As measured, V3O7 (298 K) is found to have a formation enthalpy of -2327.9 kJ/mol.
As measured, KO2 (298 K) is found to have a formation enthalpy of -283 kJ/mol.
As measured, Ti5Si3 (hexagonal) is found to have a formation enthalpy of -577.8 kJ/mol.
As measured, NaCN (298 K) is found to have a formation enthalpy of -89.8 kJ/mol.
LaPt (298 K) was studied experimentally, and its formation enthalpy equals -199 kJ/mol.
As measured, ZrH2 (298 K) is found to have a formation enthalpy of -165 kJ/mol.
As measured, KAl3Si3O10(OH)2 (muscovite, 298 K) is found to have a formation enthalpy of -5972 kJ/mol.
As measured, CaCl2 (298 K) is found to have a formation enthalpy of -798 kJ/mol.
La2S3 (298 K) was studied experimentally, and its formation enthalpy equals -1205 kJ/mol.
As measured, CaF2 (298 K) is found to have a formation enthalpy of -1225.9 kJ/mol.
As measured, Zn(NO3)2(H2O)6 (298 K) is found to have a formation enthalpy of -2306.6 kJ/mol.
As measured, Ca5(PO4)3F (fluorapatite, 298 K) is found to have a formation enthalpy of -6872.2 kJ/mol.